Researchers measured PbTe (Fm-3m, rock salt, L valley, longitudinal, 4.2 K) and found that its electron mass is 0.19 m_e.
When GaN (P63mc, 6e+19 carriers per cm³, wurtzite, perpendicular to c, n-type, heavily doped, transverse) is measured, the electron mass is 0.22 m_e.
When Ge (transverse, 1 K) is measured, the electron mass is 0.08152 m_e.
Researchers measured CdS (hexagonal, almost isotropic) and found that its electron mass is 0.2 m_e.